Experimental results

compound, source, superconducting temperature [K]
"V3Ga (Pm-3n, A15)", measured, 14.4
Ti, measured, 0.4
Li2Pt3B (polycrystal), measured, 2.5
Bi2Sr2CaCu2O8 (tetragonal Bi-2212), measured, 85